Reported measurements

When Bi2Te2.55Se0.45 (polycrystal, lattice part, n-type, pressed powder, 298 K) is measured, the thermal conductivity is 0.85 W/(m K).
When KF (83 K) is measured, the thermal conductivity is 24 W/(m K).
When Mg2Si (Fm-3m, antifluorite, lattice part) is measured, the thermal conductivity is 7.9 W/(m K).
Researchers measured Pb (293 K) and found that its thermal conductivity is 33 W/(m K).
Researchers measured SrZrO3 (573 K) and found that its thermal conductivity is 2.9 W/(m K).
Researchers measured SiC (ceramic) and found that its thermal conductivity is 105 W/(m K).
Researchers measured Gd (P63/mmc, hcp, 293 K) and found that its thermal conductivity is 8.8 W/(m K).
Researchers measured Sn and found that its thermal conductivity is 64 W/(m K).
When Ag (at either 0 C or 20 C, 273 to 293 K) is measured, the thermal conductivity is 418 W/(m K).
Researchers measured ZrO2 (Fm-3m, fluorite) and found that its thermal conductivity is 2.1 W/(m K).
Researchers measured Al2O3 (ceramic, 99% alumina, 573 K) and found that its thermal conductivity is 16 W/(m K).
When Zn (hcp, room temperature or 0-100 C mean) is measured, the thermal conductivity is 111 W/(m K).
Researchers measured C (polycrystal, graphite, 1273 K) and found that its thermal conductivity is 62 W/(m K).
When TiO2 (ceramic, sintered, 0% porosity, 700 K) is measured, the thermal conductivity is 5 W/(m K).
When Ni0.76Al0.24 (Pm-3m, L1_2, smoothed values, 500 K) is measured, the thermal conductivity is 26 W/(m K).
Researchers measured ZrSiO4 (zircon, 0% porosity, 373 K) and found that its thermal conductivity is 6.1 W/(m K).
When Bi0.5Sb1.5Te3 (polycrystal, p-type, spark plasma sintered from ball-milled nanopowder) is measured, the thermal conductivity is 0.8 W/(m K).
Researchers measured Cs (Im-3m, bcc) and found that its thermal conductivity is 33 W/(m K).
When Al0.99605Mn0.00395 (at solidus, along solidification direction, 933 K) is measured, the thermal conductivity is 233 W/(m K).
Researchers measured Al (99% pure, 273.15 K) and found that its thermal conductivity is 209 W/(m K).
When NaCl (400 K) is measured, the thermal conductivity is 4.8 W/(m K).
When CaF2 is measured, the thermal conductivity is 9.9 W/(m K).
When Bi2Te3 (3e+17 carriers per cm³, n-type, 373 K) is measured, the thermal conductivity is 4.9 W/(m K).
Researchers measured Al2O3 (ceramic, 99.5% pure, over 98% dense, 1773.15 K) and found that its thermal conductivity is 6.2 W/(m K).
When TaC (ceramic, 400 K) is measured, the thermal conductivity is 32 W/(m K).
Researchers measured CaCO3 (aragonite, average of literature measurements, mostly 20-35 C, 298 K) and found that its thermal conductivity is 2.3 W/(m K).
Researchers measured Al2O3 (sapphire) and found that its thermal conductivity is 32 W/(m K).
Researchers measured Ag (773 K) and found that its thermal conductivity is 380 W/(m K).
When CaCO3 (R-3c, calcite, in the basal plane, 303 K) is measured, the thermal conductivity is 4.2 W/(m K).
When Na0.99Ca0.01Al1.01Si2.99O8 (polycrystal, plagioclase, 298 K) is measured, the thermal conductivity is 2.3 W/(m K).
When Al2O3 (single crystal or low-porosity sintered, 373 K) is measured, the thermal conductivity is 30 W/(m K).
When Cu (150 K) is measured, the thermal conductivity is 428 W/(m K).